By experiment, one obtains for W (0 K) a cohesive energy of 8.56 eV per atom.

By experiment, one obtains for Hf (hexagonal) a cohesive energy of 6.44 eV per atom.